Laboratory data

composition	hole mass (lab-measured) [m_e]
PbS (band edge, longitudinal, 4 K)	0.105
InSb (heavy hole, along [110])	0.42
Ge (split-off, 300 K)	0.095
GaSb (F-43m, zinc blende)	0.33
Si (Fd-3m, diamond, average over warped band, light holes)	0.15
In0.53Ga0.47As (F-43m, zincblende, heavy holes)	0.6
CuCl (F-43m, zincblende, heavy holes)	2.4
Sn (semiconducting tin)	0.195
TlSe (I4/mcm, tetragonal, density-of-states)	0.6
ZnSe (F-43m, zinc blende, heavy holes)	0.6
PbTe (Fm-3m, cubic, longitudinal)	0.24
GaN (P63mc, wurtzite, bare mass, heavy holes)	0.52
CdS	1.35
HgSe (F-43m, sphalerite)	0.17
GaSb (F-43m, zincblende, along [100], light holes)	0.04
Ge (average density-of-states mass)	0.31
CdTe (F-43m, zincblende, 300 K)	0.75
P (black phosphorus, photon energy 1.3-3.2 meV, along c)	0.076
GaAs (F-43m, zincblende, below 100 K, light holes)	0.084
HgSe	0.78
CuInSe2 (I-42d, chalcopyrite)	0.73
Pb0.9992Na0.0008Se (conductivity (susceptibility) mass, p-type, approximate, 298 K)	0.06
PtSb2 (Pa-3, pyrite, density-of-states, single ellipsoid, 4 K)	0.22
SiC (P63mc, film, 4H, slightly compensated n-type epitaxial layer, in the basal plane)	0.66